Experimental results

Experiments find that SiO2 (quartz, dry, for O, along c) has a diffusion prefactor D0 of 2.1e-08 cm²/s.
Experiments find that Zr (P63/mmc, α (hcp), for O) has a diffusion prefactor D0 of 2.35 cm²/s.
Experiment gives Cu0.92Be0.08 (for Be, 973 to 1123 K) a diffusion prefactor D0 of 0.032 cm²/s.
Experiment gives Cu (for Cu, 923 to 1123 K) a diffusion prefactor D0 of 0.34 cm²/s.